{"formula": "KF", "source": "lab-measured", "bulk modulus [GPa]": 32}
{"formula": "SrF2", "source": "lab-measured", "bulk modulus [GPa]": 67}
{"formula": "Be3Al2Si6O18 (beryl, adiabatic, Voigt-Reuss-Hill average, 298 K)", "source": "lab-measured", "bulk modulus [GPa]": 181}
{"formula": "Fe2SiO4 (Pnma, olivine, from high-pressure experiments)", "source": "lab-measured", "bulk modulus [GPa]": 119}